Values from experiment

Q: What thermal conductivity has been measured for SrO (Fm-3m, rocksalt, 270 K)?
A: 11 W/(m K).

Q: What thermal conductivity has been measured for CoSb3 (skutterudite, approximate value)?
A: 10 W/(m K).

Q: What thermal conductivity has been measured for AlSb (p-type, Hall constant 7.0 cm3/C at 300 K, 250 K)?
A: 69 W/(m K).

Q: What thermal conductivity has been measured for C (graphite, along c)?
A: 8.2 W/(m K).

Task: give the experimental result for In (99.993%, 4 K).
Answer: thermal conductivity 840 W/(m K)

Q: What thermal conductivity has been measured for Tb3Ga5O12 (garnet, 300 K)?
A: 4.5 W/(m K).

Task: give the experimental result for Fe2VAl0.95Ta0.05 (polycrystal, lattice part, about 100 nm grains).
Answer: thermal conductivity 3.2 W/(m K)

Q: What thermal conductivity has been measured for LiF (Fm-3m, 500 K)?
A: 7.5 W/(m K).